composition, source, melting point [°C]
TiC (face centered cubic), lab-measured, 3160